Experimental results

## ZnS (cubic, bulk, absorption edge at 336 nm)
Experimental results
optical gap: 3.7 eV

## TiO2 (film, ALD film, 45-70 nm thick, optical transmittance)
Experimental results
optical gap: 3.74 eV

## NiO (Fm-3m, rock salt, approximate; absorption threshold, optical reflectivity)
Experimental results
optical gap: 4.0 eV

## ZnO (film, sputtered, O2 flow 10 sccm, annealed 500 C, Tauc plot)
Experimental results
optical gap: 3.29 eV

## BaSnO3 (La-doped, sol-gel)
Experimental results
optical gap: 3.95 eV

## In2O3 (film, undoped, direct allowed transition, Tauc plot)
Experimental results
optical gap: 3.45 eV

## Cu1.75S (film, orthorhombic anilite, direct-gap extrapolation, thermally evaporated film, Tauc plot)
Experimental results
optical gap: 2.02 eV

## La0.8Ca0.2Cr0.78Co0.1Fe0.12O3 (direct, (αhν)^2 plot, UV-vis absorption)
Experimental results
optical gap: 2.13 eV